Measured properties

- BCl3 (P63): melting point (experimental) -107 °C
- V3S (α, incongruent): melting point (experimental) 1400 °C
- MoOCl3: melting point (experimental) 302 °C
- B4H10: melting point (experimental) -121 °C
- Tl4SeCl4: melting point (experimental) 442 °C
- Kr (Fm-3m, fcc): melting point (experimental) -157 °C
- K: melting point (experimental) 62 °C
- Mn4B (orthorhombic): melting point (experimental) 1280 °C
- Ac (cubic): melting point (experimental) 1050 °C
- Si (Fd-3m, diamond, 300 K): melting point (experimental) 1420 °C
- NaF (Fm-3m, rock-salt): melting point (experimental) 995 °C
- Pb5(VO4)3F: melting point (experimental) 916 °C